Laboratory data

Fe0.512Ni0.488 (50 wt% Ni) | experimental | magnetic order ferromagnetic
Co2Zr0.85Al1.15 (Fm-3m, polycrystal, L21 Heusler) | experimental | magnetic order ferromagnetic
Pr0.5Sr0.5MnO3 (sample cooled in air, 4.2 K) | experimental | magnetic order antiferromagnetic
MnNiSi0.2Ge0.8 (powder, orthorhombic Co2P type, below 158 K; antiferromagnetic from 158 to 370 K in 6 kOe) | experimental | magnetic order ferromagnetic
Fe2Ge | experimental | magnetic order ferromagnetic
La2CuO4 (orthorhombically distorted K2NiF4 type, slightly oxygen-deficient La2CuO4-x) | experimental | magnetic order antiferromagnetic
Ho0.8Lu0.2 (polycrystal, in applied magnetic field, at lowest temperatures) | experimental | magnetic order ferromagnetic
La2MnVO6 (Pnma) | experimental | magnetic order ferrimagnetic
GdSb (Type II) | experimental | magnetic order antiferromagnetic
Co3Pt (Pm-3m, L1_2) | experimental | magnetic order ferromagnetic
ErCr6Al6 (I4/mmm, ThMn12 type) | experimental | magnetic order antiferromagnetic
LiDyF4 | experimental | magnetic order antiferromagnetic